Reported measurements

When CrTe (2D thin layers) is measured, the magnetic order is ferromagnetic. Researchers measured GdFe2 (Fd-3m, MgCu2 type) and found that its magnetic order is ferrimagnetic. Researchers measured MnS (P63mc, B4 (wurtzite), third kind ordering) and found that its magnetic order is antiferromagnetic. When NH4MnF3 (Pm-3m, cubic, G-type) is measured, the magnetic order is antiferromagnetic. When Ni3Fe (chemically ordered) is measured, the magnetic order is ferromagnetic. Researchers measured Mn1.45Sn (P63/mmc, Ni2In type) and found that its magnetic order is ferrimagnetic. Researchers measured Pr0.5Ca0.5Mn0.94Cr0.06O3 (perovskite) and found that its magnetic order is ferromagnetic. When Gd0.33Cu0.67 (amorphous) is measured, the magnetic order is ferromagnetic. When UPd2Al3 (coexists with superconductivity below 2 K) is measured, the magnetic order is antiferromagnetic. Researchers measured Y3Ga1.2Fe3.8O12 (Ia-3d, garnet) and found that its magnetic order is ferrimagnetic. When Fe1.45Ti0.55O3 (ceramic, ilmenite-hematite solid solution, nominal composition) is measured, the magnetic order is ferrimagnetic. When MnBi2Te4 (bulk, interlayer antiferromagnetic) is measured, the magnetic order is antiferromagnetic. When NiF2 (P42/mnm, rutile) is measured, the magnetic order is antiferromagnetic. When Fe2O3 (α, canted, weak spontaneous magnetisation below Néel temperature) is measured, the magnetic order is antiferromagnetic. Researchers measured BiFeO3 (film, epitaxial, high strain, pseudo-collinear G-type) and found that its magnetic order is antiferromagnetic. When Co (crystalline) is measured, the magnetic order is ferromagnetic. Researchers measured La0.65Ca0.3Na0.05MnO3 (Pnma, polycrystal, orthorhombic perovskite) and found that its magnetic order is ferromagnetic. Researchers measured SrRuO3 (perovskite, itinerant-electron) and found that its magnetic order is ferromagnetic. Researchers measured YMnSi (P4/nmm, PbFCl type, sample synthesized at 1300 C and 1.0 GPa) and found that its magnetic order is antiferromagnetic. When Bi0.75Pb0.25Fe0.5Cr0.25Ti0.25O3 (ceramic, double perovskite) is measured, the magnetic order is ferrimagnetic. When Y2Co17 (R-3m, Th2Zn17 type) is measured, the magnetic order is ferromagnetic. Researchers measured VF2 (P42/mnm, rutile) and found that its magnetic order is antiferromagnetic. Researchers measured FeSO4 (Cmcm, orthorhombic, collinear) and found that its magnetic order is antiferromagnetic. When FePd (P4/mmm, CuAu type, atomically ordered) is measured, the magnetic order is ferromagnetic. Researchers measured Y2NiMnO6 (P21/c, ceramic, monoclinic double perovskite) and found that its magnetic order is ferromagnetic. Researchers measured BaFeO4 and found that its magnetic order is antiferromagnetic. Researchers measured CoCO3 (canted, weak spontaneous magnetization) and found that its magnetic order is antiferromagnetic. When Ni52Mn12.5Fe12.5Ga23 (martensite, 250 K) is measured, the magnetic order is ferromagnetic. When MnGeO3 (Pbca, orthorhombic) is measured, the magnetic order is antiferromagnetic. When Eu(Pd0.75Au0.25)2Si2 is measured, the magnetic order is antiferromagnetic. Researchers measured BiCrO3 and found that its magnetic order is antiferromagnetic. When EuPt4Ge12 (Im-3, filled skutterudite) is measured, the magnetic order is antiferromagnetic.